Laboratory data

HgO (hexagonal, for Hg-O) | lab-measured | bond length 2.03 Å
Mn(NH4)2(PO3)4 (P21/c, shortest of six Mn-O distances, for Mn-O) | lab-measured | bond length 2.07 Å
PrAs (Fm-3m, NaCl type, for Pr-As) | lab-measured | bond length 3 Å
CuF2 (distorted rutile type, four short bonds of distorted octahedron, for Cu-F) | lab-measured | bond length 1.93 Å
MnO2 (P42/mnm, pyrolusite (β, rutile type), average over coordination shell, for Mn-O) | lab-measured | bond length 1.887 Å
K2Mo8O16 (Mo(2)-O(3), regular clusters, for Mo-O) | lab-measured | bond length 2.02 Å
BiPd (α, for Bi-Bi) | lab-measured | bond length 3.31 Å
K2MoO4 (for Mo-O) | lab-measured | bond length 1.76 Å
Al2O3 (γ, tetrahedral site, for Al-O) | lab-measured | bond length 1.777 Å
InAs (for In-As) | lab-measured | bond length 2.623 Å
CaTl (Pm-3m, CsCl type, for Ca-Tl) | lab-measured | bond length 3.34 Å
Ca2B6O11(H2O)5 (colemanite, phase II, hydroxyl O(5)-H(54), site C, for O-H, 253 K) | lab-measured | bond length 1.01 Å